Values from experiment

Experiment gives Cu3B2O6 a Néel temperature of 10 K. Experiment gives CaMnO3 (polycrystal, distorted perovskite, orthorhombic) a Néel temperature of 123 K. Experiments find that SmBa2Cu3O7 (ordering of rare-earth moments) has a Néel temperature of 0.61 K. Experiment gives Cu2.85Ni0.15Mo2O9 (nominal 5.0% Ni, zero field, rounded specific heat peak) a Néel temperature of 8.8 K.